Al (573 K) by measurement -> linear thermal expansion coefficient 27.7 10⁻⁶/K
SrTiO3 (cubic) by measurement -> linear thermal expansion coefficient 8.6 10⁻⁶/K